Values from experiment

composition, source, heat of adsorption [kcal/mol]
"W ((211) face, for H2)", lab-measured, 38
"Fe (initial heat of adsorption, for CO)", lab-measured, 46
"Cu ((110) face, dissociative adsorption, approximate, for H2)", lab-measured, 9
"Pt (polycrystal, β state, for H2, 300 K)", lab-measured, 26
"Rh (film, initial heat, low coverage, evaporated film, for O2)", lab-measured, 102
"Cu2O (initial heat, fast chemisorption, for SO2)", lab-measured, 37
"Ni ((111) face, for NO)", lab-measured, 25
"Ni ((111) face, isosteric, zero-coverage limit, for CO)", lab-measured, 30
"Mn (film, initial value, for CO, 273 K)", lab-measured, 78
"Fe ((100) face, metal-N bond energy, per N atom relative to free N atoms, for N)", lab-measured, 142
"Ni ((110) face, initial isosteric heat, approximate, for CO)", lab-measured, 30
"W (film, chemisorption, low coverage, for H2, 298 K)", lab-measured, 45